Reported measurements

## Bi (listed as specific gravity)
Experimental results
density: 9.7 g/cm³

## V3B4 (Cr3B4 type)
Experimental results
density: 5.3 g/cm³

## MoO2Cl2 (290 K)
Experimental results
density: 3.3 g/cm³

## ThB4 (P4/mbm, ThB4 type, theoretical, from lattice)
Experimental results
density: 8.4 g/cm³

## EuGeS3 (triclinic, X-ray density)
Experimental results
density: 4.2 g/cm³

## CaAl2Si2O8 (anorthite)
Experimental results
density: 2.7 g/cm³

## PtS (tetragonal, 298 K)
Experimental results
density: 10 g/cm³

## TiB2 (hexagonal, theoretical (X-ray) density)
Experimental results
density: 4.5 g/cm³

## NbF5 (C2/m, monoclinic)
Experimental results
density: 3.5 g/cm³

## PuO2 (theoretical density)
Experimental results
density: 11 g/cm³

## La (at STP)
Experimental results
density: 6.1 g/cm³

## V3B2 (P4/mbm, D5a, tetragonal)
Experimental results
density: 5.8 g/cm³